Laboratory data

Experiment gives TlF (orthorhombic, distorted NaCl type) a unit cell of a = 5.175 Å, b = 6.092 Å, c = 5.488 Å. Experiments find that ErFe(CN)6(H2O)4 (orthorhombic) has a unit cell of a = 7.321 Å, b = 12.758 Å, c = 13.564 Å. Experiment gives Fe1.74Ti1.26O5 (pseudobrookite, 298 K) a unit cell of a = 9.787 Å, b = 9.965 Å, c = 3.734 Å. Experiments find that Al3Ni2 (P-3m1, hexagonal) has a unit cell of a = 4.028 Å, c = 4.891 Å. Experiment gives Tl0.6Bi0.4Sr2CuO5 (P4/mmm, ceramic, tetragonal, quenched from 850 C, oxygen content 5±δ) a unit cell of a = 3.743 Å, c = 9.063 Å. Experiment gives YRu1.1Sn3.1 (cubic, approximate composition) a unit cell of a = 13.772 Å. Experiment gives VAs (MnP type (B31), Pbnm setting) a unit cell of a = 6.317 Å, b = 5.879 Å, c = 3.334 Å. Experiments find that Cu7Te4 (film, β1, hP22, composition assumed) has a unit cell of a = 8.28 Å, c = 7.22 Å.